Experiments find that H2O (at 589 nm, ice, hexagonal) has a refractive index of 1.309.